Reported measurements

[lab-measured] SiO2 (amorphous, film, TEOS deposition at 700 C): breakdown field = 10 MV/cm